Measured properties

In the laboratory, Si0.8N0.2 (amorphous, film, hydrogenated a-Si0.8N0.2:H) shows an optical gap of 1.96 eV.
In the laboratory, As2Se2Te (amorphous, glass; edge at 15% transmission, 0.178 cm thick (absorption about 8 cm-1), optical transmission, 298 K) shows an optical gap of 1.0 eV.
In the laboratory, Zn0.99Cu0.01O (film, nominal 1% Cu, nanorod film, Tauc plot, 298 K) shows an optical gap of 2.96 eV.
According to lab measurements, CdS (film, 2 at% Sn-doped, SILAR-grown) has an optical gap of 2.5 eV.
According to lab measurements, ZnO has an optical gap of 3.22 eV.
In the laboratory, Gd2GeSe5 shows an optical gap of 1.9 eV.
According to lab measurements, AgInSe2 (film, n-type, electrodeposited film) has an optical gap of 1.2 eV.